Measured properties

Experiment gives Ce0.97Co0.03O2 (film, dilute magnetic oxide film, printed per 3d dopant ion) a saturation moment per atom of 0.058 μB.